Laboratory data

compound & method & Curie-Weiss temperature [K] \\
\hline
MnYb2Se4 (Fd-3m, spinel, fit 80 to 300 K) & experiment & -23 \\
DyCo2Ge2 & experiment & -4.7 \\
ErAu2In (Fm-3m, L2_1 (Heusler)) & experiment & -4 \\
La2NiMnO6 (ceramic, double perovskite) & experiment & 274 \\
CaLa0.5Y0.5MnTiO6 (distorted perovskite) & experiment & 95 \\
Ho0.95Y0.05Rh2Si2 (Curie-Weiss fit above 50 K, along c) & experiment & 18.5 \\
Ce3PtIn11 (P4/mmm, along c) & experiment & -42 \\
PrOs4B4 (P42/n, NdCo4B4 type) & experiment & -9 \\